{"formula": "Ce (Fm-3m, γ, polycrystal or average)", "source": "experimental", "Curie-Weiss temperature [K]": -50}
{"formula": "CoO (fcc Co lattice)", "source": "experimental", "Curie-Weiss temperature [K]": -330}
{"formula": "Mn1.8Al0.2O3 (Ia-3, β-Mn2O3 type, cubic, fit between about 100 and 300 K)", "source": "experimental", "Curie-Weiss temperature [K]": -140}
{"formula": "Sc2FeRu3Rh2B2 (fit 100-400 K)", "source": "experimental", "Curie-Weiss temperature [K]": -90}
{"formula": "Bi3Mn4O12(NO3) (P3)", "source": "experimental", "Curie-Weiss temperature [K]": -257}
{"formula": "UCd11 (Curie-Weiss fit 5-300 K, only 5 data points)", "source": "experimental", "Curie-Weiss temperature [K]": -42}
{"formula": "Fe0.125Li0.125Ni1.75GeO4 (Fd-3m, spinel)", "source": "experimental", "Curie-Weiss temperature [K]": 45}
{"formula": "CoCl2 (fit below 400 K)", "source": "experimental", "Curie-Weiss temperature [K]": 18}
{"formula": "DyCoO3 (powder, fit above 645 K)", "source": "experimental", "Curie-Weiss temperature [K]": -245}
{"formula": "CuCrO2 (R-3m)", "source": "experimental", "Curie-Weiss temperature [K]": -199}
{"formula": "Mn0.65Rh0.35", "source": "experimental", "Curie-Weiss temperature [K]": 497}
{"formula": "Ni3B2O6 (Pnnm, polycrystal, kotoite)", "source": "experimental", "Curie-Weiss temperature [K]": -5}
{"formula": "ErOs2Si2", "source": "experimental", "Curie-Weiss temperature [K]": -16}
{"formula": "PrNi", "source": "experimental", "Curie-Weiss temperature [K]": 23}
{"formula": "(Rh0.4Pd0.6)0.99Fe0.01 (Fm-3m, fcc, modified Curie-Weiss fit, moment scaled with matrix susceptibility)", "source": "experimental", "Curie-Weiss temperature [K]": 1}
{"formula": "TmCu6Al6 (I4/mmm, ThMn12 type)", "source": "experimental", "Curie-Weiss temperature [K]": -5}